formula	defect level below the conduction band (measured) [eV]
Ge (donor, approximate value, for Sb)	0.01
Si (acceptor, (-/0) transition, bistable defect, for C interstitial-C substitutional pair)	0.16
SiC (6H, double acceptor, irradiated n-type, tentative assignment, for divacancy)	1.1
Si (donor level (+/0), bond-centred muonium, for Mu)	0.2
GaN (acceptor, n-type, 5.4 MeV He irradiated, proposed identity, for N interstitial)	0.95
Si (donor, hydrogenated Rh-doped sample, for CH complex)	0.16
InSb (deep level, thermal ionisation, compensated n-type, for Cr)	0.074
GaAs (bulk Cr-doped, extrapolated to 0 K, for Cr, 0 K)	0.81
CdTe (donor, Te_Cd+, Te on Cd site, for Te antisite)	0.01
SiO2 (amorphous, film, electron trapped at neutral vacancy, approximate, thermal activation energy including lattice relaxation, for O vacancy)	0.4
GaAs (donor, for Se)	0.00587
InP (deep acceptor, Fe3+ on In site, for Fe)	0.63
Si (electron trap, Fe-related, slow cooled, float-zone, for Fe)	0.46
GaAs (electron trap, thermal emission activation energy, for Cr)	0.65
Si (single acceptor, interstitial Ti, for Ti)	0.08
C (Fd-3m, diamond, donor, approximate, for P)	0.59